Cr2(MoO4)3 (orthorhombic Sc2(WO4)3 type, along a, 693 to 1023 K) | measured | linear thermal expansion coefficient -2.4 10⁻⁶/K
Al2O3 (in the basal plane, 600 K) | measured | linear thermal expansion coefficient 6.68 10⁻⁶/K
Al2O3 (sapphire, lightly Ti-doped (Ti:sapphire)) | measured | linear thermal expansion coefficient 5.05 10⁻⁶/K
Nb | measured | linear thermal expansion coefficient 8.5 10⁻⁶/K
ZrO2 (tetragonal, mean over a temperature range) | measured | linear thermal expansion coefficient 12 10⁻⁶/K
SiC (F-43m, polycrystal, 3C, CVD, 298 K) | measured | linear thermal expansion coefficient 2.2 10⁻⁶/K
ZrW2O8 (β) | measured | linear thermal expansion coefficient -5 10⁻⁶/K
Eu (Im-3m, bcc, 293 K) | measured | linear thermal expansion coefficient 26 10⁻⁶/K
AlN (ceramic, hexagonal, indicative value, 298 to 1273 K) | measured | linear thermal expansion coefficient 4.8 10⁻⁶/K
HfN (Fm-3m, NaCl type) | measured | linear thermal expansion coefficient 6.6 10⁻⁶/K
Nd2O3 | measured | linear thermal expansion coefficient 12 10⁻⁶/K
Ni (electroformed) | measured | linear thermal expansion coefficient 13.1 10⁻⁶/K
Au (linear term at 0 C of quadratic fit to measured length, 273 K) | measured | linear thermal expansion coefficient 14.16 10⁻⁶/K
Dy (polycrystal, provisional, calculated from single-crystal expansion data, 500 K) | measured | linear thermal expansion coefficient 9 10⁻⁶/K
Al2TiO5 (ceramic, microcracked, sintered 2 h at 1500 C, 298 to 1373 K) | measured | linear thermal expansion coefficient 1.87 10⁻⁶/K
KGd(WO4)2 (monoclinic, reported values vary considerably, along b) | measured | linear thermal expansion coefficient 1.6 10⁻⁶/K
BeO (in the basal plane, 301 to 1405 K) | measured | linear thermal expansion coefficient 9.9 10⁻⁶/K
Sr2V2O7 (in air, 300 to 1223 K) | measured | linear thermal expansion coefficient 15 10⁻⁶/K
Be (polycrystal, hot isostatically pressed, grade I-400) | measured | linear thermal expansion coefficient 11.6 10⁻⁶/K
Ce2Mg3(NO3)12(H2O)24 (trigonal, in the basal plane, 120 K) | measured | linear thermal expansion coefficient 13.6 10⁻⁶/K
Si3N4 (ceramic, hot-pressed, 1% MgO additive, Norton NC-132, 773 K) | measured | linear thermal expansion coefficient 2.5 10⁻⁶/K
Ni (573 to 673 K) | measured | linear thermal expansion coefficient 16.8 10⁻⁶/K
Mo (298 to 773 K) | measured | linear thermal expansion coefficient 5.7 10⁻⁶/K
Al2O3 (R-3c, ceramic, α, translucent sintered tube, lightly doped with MgO, Y2O3, La2O3, ZnO, 302 to 1173 K) | measured | linear thermal expansion coefficient 8.07 10⁻⁶/K